Measured properties

compound & method & unit cell \\
\hline
Ca4B5Si3O15(OH)5 (bakerite) & experiment & a = 9.53 Å, b = 7.57 Å, c = 4.79 Å \\
CdS (P63mc, film, wurtzite, nanocrystalline film on silicon nanopillar array, undoped) & experiment & a = 4.141 Å, c = 6.761 Å \\
DyCo2B2C (298 K) & experiment & a = 3.51 Å, c = 10.527 Å \\
CuSn (NiAs type) & experiment & a = 4.198 Å, c = 5.096 Å \\
Ag4MnSb2S6 (samsonite) & experiment & a = 10.362 Å, b = 8.101 Å, c = 6.647 Å \\
KYS2 (R-3m, α-NaFeO2 type) & experiment & a = 4.022 Å \\
NaF (rock-salt) & experiment & a = 4.629 Å \\
MnBi (P63/mmc, NiAs type (B8)) & experiment & a = 4.31 Å, c = 6.13 Å \\
NH4I (Pm-3m, CsCl type (B2)) & experiment & a = 4.379 Å \\
CuGa5S4Se4 (F-43m, film, sphalerite, cubic sphalerite subcell, spray pyrolysis) & experiment & a = 5.58 Å \\
Be2Mn (P63/mmc, MgZn2 type (C14)) & experiment & a = 4.24 Å, c = 6.924 Å \\
NaAlSi2O6 (jadeite, natural mineral with minor Ca, Mg, Fe) & experiment & a = 9.5 Å, b = 8.61 Å, c = 5.24 Å \\
Pr5Co19B6 (P6/mmm, 298 K) & experiment & a = 5.126 Å \\
Al8C3N4 (R-3m) & experiment & a = 3.211 Å, c = 55.08 Å \\
TiAl3 & experiment & a = 3.848 Å, c = 8.596 Å \\
Ag4(S3N2O2)9(AsF6)4(SO2) (R3c) & experiment & a = 18.249 Å, c = 35.95 Å \\
Tm6Co2Ga (Ho6Co2Ga type) & experiment & a = 9.228 Å, b = 9.281 Å, c = 9.738 Å \\
Sr(BrO3)2(H2O) (I2/c setting) & experiment & a = 8.87 Å, b = 7.611 Å, c = 9.369 Å \\
Xe (Fm-3m, fcc, 88 K) & experiment & a = 6.197 Å \\
LuB2 (P6/mmm, AlB2 type) & experiment & a = 3.246 Å, c = 3.704 Å \\
TaC & experiment & a = 4.45 Å \\
Pb3Sb4O13 (cubic, bindheimite type) & experiment & a = 10.3 Å \\
Sr1.8Na0.17FeMoO6 (I4/m, polycrystal, double perovskite, tetragonal I4/m, 83.90% Fe/Mo order, Na content by ICP, 298 K) & experiment & a = 5.57 Å, c = 7.899 Å \\
Al(NO3)3(H2O)9 (monoclinic) & experiment & a = 13.847 Å, b = 9.617 Å, c = 10.908 Å \\